Researchers measured MgAl2O4 (ceramic) and found that its thermal conductivity is 15 W/(m K).
When CdSnAs2 (I-42d, chalcopyrite, 300 K) is measured, the thermal conductivity is 4 W/(m K).
When ZnO (nonporous, 873 K) is measured, the thermal conductivity is 7 W/(m K).
Researchers measured Al2O3 (ceramic, approximate) and found that its thermal conductivity is 25.1 W/(m K).
When Al2O3 (ceramic, 99.5% Al2O3 substrate, 673 K) is measured, the thermal conductivity is 12.6 W/(m K).
When UO2 (unirradiated, corrected to theoretical density, 1273 K) is measured, the thermal conductivity is 2.54 W/(m K).
When SnSe (hole-doped with Na, total, along b, 773 K) is measured, the thermal conductivity is 0.55 W/(m K).
Researchers measured BeO (298 K) and found that its thermal conductivity is 225 W/(m K).